Laboratory data

| compound | linear thermal expansion coefficient [10⁻⁶/K], lab-measured |
|---|---|
| Al2O3 (ceramic, 99.5% Al2O3, 293 to 773 K) | 7.6 |
| BeF2 (amorphous, glass) | 6.8 |
| ZrB2 (along a, 1000 to 2300 K) | 8.62 |
| NaBi(MoO4)2 (I41/a, scheelite type, along c, 293 K) | 21.7 |
| Ge (recommended values, 1200 K) | 8 |
| LiAlSiO4 (β-eucryptite, along a) | 7.8 |
| Bi (298 K) | 13.4 |
| Cr0.964Fe0.029Sn0.007 (annealed) | 0 |
| Al2O3 (ceramic, 413 K) | 7.1 |
| W (polycrystal, 1800 K) | 6.07 |
| CdSe (80 K) | 1.4 |
| NaF (Fm-3m, NaCl structure, 300 K) | 32.5 |
| SiO2 (amorphous, fused quartz fiber) | 0.54 |
| SiO2 (amorphous, fused quartz) | 0.7 |
| Ta (film, thin-film value used as simulation input) | 6.5 |
| Co (473 to 573 K) | 14.4 |
| Sc (α, along c, 298 K) | 15.3 |
| LiF (75 K) | 5.5 |
| Al2O3 (alumina, substrate material) | 6.9 |
| Fe3O4 (Fd-3m, magnetite, spinel, 273 to 1273 K) | 15 |
| MgSiO3 (clinoenstatite, mean linear, 373 to 563 K) | 7.8 |
| NaI (Fm-3m, rock-salt, 2.315 K) | 0.0061 |
| H2O (P63/mmc, ice Ih, 253 K) | 53 |
| CeS1.4 (with 1.5 at% W impurity, 293 to 1273 K) | 12.5 |